Laboratory data

compound	superconducting temperature (measured) [K]
LaRu3Si2 (LaRu3Si2 type, hexagonal)	7
Zr (P63/mmc, α (hcp))	0.73
Tl0.9Te0.1 (amorphous, film)	4.2
Tl2Ba2CuO6 (Cmce, polycrystal, 2201, onset, oxygen-variable, furnace cooled in air, then Ar annealed at 450 C)	56
K0.79Fe1.85Se2 (offset, decanted crystal)	29
Nb0.55Rh0.45 (amorphous)	5.13
NbC (Fm-3m, B1)	11.1
In (tetragonal, zero magnetic field)	3.404
Ce0.98La0.02CoIn5	1.9
YBa2Cu3O7 (orthorhombic, nominal Tc of fully oxygenated phase)	90
LaC2	1.6
HgBa2CuO4 (approximate maximum value)	94
CaC6 (graphite intercalate)	11.5
Pb3Y (Pm-3m, L1_2)	4.72
Y0.65Th0.35C1.35 (sesquicarbide, highest reported value, high-pressure synthesis)	16.8
NbB2 (P6/mmm, AlB2 type, also reported non-superconducting)	0.62
La1.7Ho0.1Sr0.2CuO4 (onset, nominal oxygen content)	33
LaBa1.8Ca0.2Cu3O7 (polycrystal, La-123, perovskite-related, oxygen content 7+delta)	60
DyBa2Cu3O7	91.4
PbMo6S8 (approximate)	14
Ba0.6K0.4BiO3 (onset)	29.8
K3C60 (potassium-doped C60)	18
La1.85Ba0.15CuO4	35
NdFeAsO0.82F0.18 (zero resistance)	47